Measurements on La0.95Ca0.05F2.95 (ceramic, LaF3 type solid solution, for F, 731 to 829 K) yield an activation energy of ionic conduction of 0.22 eV. Measurements on Zr0.85Ca0.15O1.85 (Fm-3m, ceramic, cubic fluorite, high-temperature range, oxygen partial pressure 1e-9 atm, for O) yield an activation energy of ionic conduction of 1.132 eV.